Experimental results

[experimental] SiC (6H, 298 K): electron mobility = 400 cm²/(V s)
[experimental] Si (lightly doped, 298 K): electron mobility = 1420 cm²/(V s)
[experimental] ZnSe (highest reported, 300 K): electron mobility = 600 cm²/(V s)
[experimental] Ga0.34In0.66P (2.5e+16 carriers per cm³, n-type, undoped, solution-grown, 300 K): electron mobility = 360 cm²/(V s)